Reported measurements

Measurements on Ba0.85Bi0.075K0.075TiO3 (ceramic, perovskite) yield a piezoelectric coefficient d33 of 45 pC/N. By experiment, one obtains for PbZr0.55Ti0.45O3 (ceramic, perovskite, morphotropic phase boundary) a piezoelectric coefficient d33 of 130 pC/N. Measurements on Bi0.71Ba0.29Fe0.71Ti0.29O3 (ceramic, poled, mechanically activated, 2 wt% excess Bi2O3, highest value, approximate) yield a piezoelectric coefficient d33 of 120 pC/N. By experiment, one obtains for K0.5Na0.5Ta0.5Nb0.5O3 (poled at 1000 V/mm, 298 K) a piezoelectric coefficient d33 of 10 pC/N. By experiment, one obtains for AlN (P63mc, film, wurtzite, effective d33,f of substrate-clamped film) a piezoelectric coefficient d33 of 3.9 pC/N. Measurements on PbTiO3 (ceramic, poled ceramic) yield a piezoelectric coefficient d33 of 94 pC/N. Measurements on K0.475Na0.475Sr0.05Nb0.95Ti0.05O3 (ceramic, spark-plasma sintered) yield a piezoelectric coefficient d33 of 195 pC/N. By experiment, one obtains for Bi0.86Sm0.14FeO3 (film, effective high-field value, 200 nm epitaxial film on SrRuO3-buffered (001) SrTiO3) a piezoelectric coefficient d33 of 110 pC/N. Measurements on (K0.38Na0.52Li0.04)(Nb0.86Ta0.10Sb0.04)O2.97 (ceramic, perovskite) yield a piezoelectric coefficient d33 of 195 pC/N. By experiment, one obtains for CdS (6mm, 298 K) a piezoelectric coefficient d33 of 10.32 pC/N. Measurements on K0.5Na0.5NbO3 (solid-state crystal growth) yield a piezoelectric coefficient d33 of 80 pC/N. By experiment, one obtains for BaTiO3 (pure, poled; printed only as piezoelectric constant) a piezoelectric coefficient d33 of 191 pC/N. By experiment, one obtains for ZnO (zincite) a piezoelectric coefficient d33 of 12.3 pC/N. Measurements on BiFeO3 (film, remanent, out-of-plane, fully clamped epitaxial film, along c, 298 K) yield a piezoelectric coefficient d33 of 70 pC/N. By experiment, one obtains for Ba0.95Ca0.05Ti0.93Zr0.07O3 (ceramic) a piezoelectric coefficient d33 of 387 pC/N. By experiment, one obtains for ZnO a piezoelectric coefficient d33 of 12 pC/N.